Laboratory data

[measured] K4(UO2)(CO3)3 (agricolaite): unit cell = a = 10.24 Å, b = 9.19 Å, c = 12.21 Å
[measured] Cs2SnP2Se6 (monoclinic, 100 K): unit cell = a = 10.12 Å, b = 12.79 Å, c = 11.08 Å
[measured] Ga2Se3 (monoclinic): unit cell = a = 6.66 Å, b = 11.65 Å, c = 6.64 Å
[measured] Al(OH)3 (bayerite, trigonal cell): unit cell = a = 5.01 Å
[measured] PrAu0.3Ga3.7 (I4/mmm, BaAl4 type): unit cell = a = 4.33 Å, c = 10.1 Å
[measured] CaMoO3 (monoclinic perovskite type): unit cell = a = 7.8 Å, b = 7.77 Å, c = 7.8 Å
[measured] Mg2Y8(SiO4)6O2 (P63/m, apatite): unit cell = a = 9.31 Å, c = 6.64 Å
[measured] Be3P2 (cubic, anti-Mn2O3 type): unit cell = a = 10.17 Å
[measured] PrB4 (P4/mbm, UB4 type): unit cell = a = 7.25 Å, c = 4.12 Å
[measured] Pb3Sb2S6 (falkmanite, monoclinic): unit cell = b = 23.48 Å
[measured] Li2Al2Si2.87O9.74 (polycrystal, β-quartz solid solution): unit cell = a = 5.19 Å, c = 10.88 Å
[measured] CsSc(SO4)2 (P321, powder, trigonal, anhydrous alum type): unit cell = a = 5.11 Å
[measured] Dy0.2Er0.8Al2: unit cell = a = 7.8 Å
[measured] Cu2GeSe3 (F-43m, disordered ZnS type): unit cell = a = 5.55 Å
[measured] V (Im-3m, bcc): unit cell = a = 3.01 Å
[measured] Pb2Mo15Se19 (hexagonal): unit cell = a = 9.68 Å, c = 57.78 Å
[measured] LuMnO3 (P63cm): unit cell = a = 6.05 Å, c = 11.39 Å
[measured] Mn5Ga7 (orthorhombic): unit cell = a = 45.7 Å, b = 12.5 Å, c = 14.4 Å
[measured] H2O (Fd-3m, ice Ic): unit cell = a = 6.35 Å
[measured] LuFeO3 (distorted perovskite): unit cell = a = 5.21 Å, b = 5.55 Å, c = 7.57 Å
[measured] Pb2Ca6MnSi6O18(SO4)2(OH)2(H2O)4 (roeblingite, monoclinic): unit cell = a = 13.21 Å
[measured] Li0.27Mn2O4 (Fd-3m, spinel, 298 K): unit cell = a = 8.15 Å
[measured] CaSrFe1.33Mn0.67O5 (brownmillerite): unit cell = a = 5.53 Å, b = 15.51 Å, c = 5.41 Å
[measured] Ca(NH3)6I2 (J1_1 type): unit cell = a = 11.26 Å